{"formula": "KCl (sylvite)", "source": "measured", "melting point [°C]": 770}
{"formula": "Fe (99.97% pure)", "source": "measured", "melting point [°C]": 1535}
{"formula": "CrO3 (metastable)", "source": "measured", "melting point [°C]": 197}
{"formula": "Ru", "source": "measured", "melting point [°C]": 2350}
{"formula": "Rh2Si", "source": "measured", "melting point [°C]": 1650}
{"formula": "Na4Ca(PO3)6", "source": "measured", "melting point [°C]": 738}
{"formula": "Ir", "source": "measured", "melting point [°C]": 2448}
{"formula": "Ti (coarsely rounded value)", "source": "measured", "melting point [°C]": 1700}
{"formula": "Na2Te", "source": "measured", "melting point [°C]": 953}
{"formula": "Ba4Ti13O30 (incongruent)", "source": "measured", "melting point [°C]": 1365}
{"formula": "BaZrO3", "source": "measured", "melting point [°C]": 2630}
{"formula": "SnBr4", "source": "measured", "melting point [°C]": 32}
{"formula": "TaF5", "source": "measured", "melting point [°C]": 97}
{"formula": "Cu2HgGeTe4 (congruent)", "source": "measured", "melting point [°C]": 532}
{"formula": "Fe2O3", "source": "measured", "melting point [°C]": 1550}
{"formula": "LaTl3 (Pm-3m, AuCu3 type)", "source": "measured", "melting point [°C]": 1050}